Values from experiment

[measured] (ZrO2)0.88(Y2O3)0.12 (Fm-3m, cubic, typical composition, 12% yttria): shear modulus = 89 GPa
[measured] CaMgSi2O6 (pyroxene, 300 K): shear modulus = 67 GPa
[measured] Be (P63/mmc, hcp): shear modulus = 143 GPa
[measured] MgO: shear modulus = 131 GPa
[measured] CoO (polycrystal, cubic, 293 K): shear modulus = 70 GPa
[measured] Mn0.466Cu0.534 (polycrystal, composition converted from 43Mn-57Cu wt%): shear modulus = 42 GPa
[measured] Pd (Fm-3m, fcc): shear modulus = 44 GPa
[measured] C60 (3D-polymerized fullerite, ultrahard, quenched after synthesis at 13 GPa and 1670 K): shear modulus = 160 GPa
[measured] Bi (cast): shear modulus = 12 GPa
[measured] Ni (polycrystal, 298 K): shear modulus = 74 GPa
[measured] Al (resolved on {111}<11-2>, 1/(4 S1313) from elastic compliances, along [11-2], 298 K): shear modulus = 23 GPa
[measured] W (291 K): shear modulus = 145 GPa
[measured] Fe0.92O (wustite, isotropic average, 298 K): shear modulus = 46 GPa
[measured] Pd (Fm-3m, fcc, 873 K): shear modulus = 42 GPa
[measured] KCl (isotropic average from single-crystal constants, 800 K): shear modulus = 6.7 GPa
[measured] Al2O3 (R-3c, α-Al2O3, Hill average of single-crystal constants, 298 K): shear modulus = 163 GPa
[measured] Ti (polycrystal, 99.0% Ti, annealed bar): shear modulus = 45 GPa
[measured] Fe0.92O (wüstite, 298 K): shear modulus = 46 GPa
[measured] Ti0.745Al0.255 (P63/mmc, α2-Ti3Al (DO19), 300 K): shear modulus = 56 GPa
[measured] CsBr (Pm-3m, polycrystal, CsCl structure, Voigt-Reuss-Hill average of single-crystal constants, 298 K): shear modulus = 8.8 GPa
[measured] Pt (annealed): shear modulus = 61 GPa
[measured] Al2O3 (polycrystal, 298 K): shear modulus = 164 GPa
[measured] K2CuF4 (tetragonal, Hill average of measured single-crystal constants, 298 K): shear modulus = 20 GPa
[measured] Mn1.62Fe1.38Al2Si3O12 (garnet, 298 K): shear modulus = 96 GPa